Values from experiment

formula, source, magnetic order
Ba3Fe2MoO9 (hexagonal perovskite), experimental, antiferromagnetic
Mn (cubic), experimental, antiferromagnetic
BaFeO2.925 (12H layered hexagonal), experimental, antiferromagnetic
Ca2CoOsO6 (P21/c), experimental, ferrimagnetic
"Bi0.57Sr0.4Y0.03FeO3 (G-type, slightly canted, weak ferromagnetic moment; nanocrystalline)", experimental, antiferromagnetic
CaMnO3, experimental, antiferromagnetic
FePt (ordered superlattice), experimental, ferromagnetic
"Co3Pt (Pm-3m, L1_2)", experimental, ferromagnetic
"Cr2S3 (R-3, β)", experimental, antiferromagnetic
LaCu3Fe4O12, experimental, antiferromagnetic
"CaCu3Ti4O12 (AA'3B4O12 ordered perovskite, G-type)", experimental, antiferromagnetic
"Fe2Cr0.98Mn0.02Al (B2 type, disordered)", experimental, ferromagnetic
"MnPt (P4/mmm, tetragonal)", experimental, antiferromagnetic
Lu2Fe16.5Ru0.5 (hexagonal), experimental, antiferromagnetic
CoO (tetragonally distorted NaCl type), experimental, antiferromagnetic
Sm3Co11B4 (P6/mmm), experimental, ferromagnetic
"YFeO3 (perovskite, with weak ferromagnetism, probably canted)", experimental, antiferromagnetic
La0.33Sr0.67FeO3, experimental, antiferromagnetic
TmTe, experimental, antiferromagnetic
FeH (dhcp (ε')), experimental, ferromagnetic
"UAlIr (P-62m, Fe2P type (C22))", experimental, ferromagnetic
FeO (fcc magnetic-ion lattice), experimental, antiferromagnetic
"CrGeTe3 (bilayer, Heisenberg type)", experimental, ferromagnetic
"NpFeGa5 (P4/mmm, HoCoGa5 type)", experimental, antiferromagnetic
SrCuO2 (quasi-1D Cu-O double chains), experimental, antiferromagnetic
"DyCu3Fe4O12 (Pn-3, A-site-ordered quadruple perovskite)", experimental, ferrimagnetic
"U3Bi4 (I-43d, Th3P4 type)", experimental, ferromagnetic
"Mn3.5Co0.5N (antiperovskite, noncollinear, below 256 K)", experimental, antiferromagnetic
"RbFe(MoO4)2 (P-3, 120° spin structure in ab plane)", experimental, antiferromagnetic
Pr0.6Ca0.4Mn0.96Cr0.04O3, experimental, ferromagnetic
"TmCrO3 (Cr sublattice, with weak ferromagnetism)", experimental, antiferromagnetic
DyAl2 (cubic Laves), experimental, ferromagnetic